Reported measurements

Q: What diffusion prefactor D0 has been measured for PbSe (for Sb, 923 to 1123 K)?
A: 0.34 cm²/s.

Task: give the experimental result for PbTe (Fm-3m, rock-salt, for Pb, 523 to 773 K).
Answer: diffusion prefactor D0 2.9e-05 cm²/s

Q: What diffusion prefactor D0 has been measured for Ge (for P)?
A: 2 cm²/s.

Task: give the experimental result for Fe (for Ni, 973 to 1173 K).
Answer: diffusion prefactor D0 9.9 cm²/s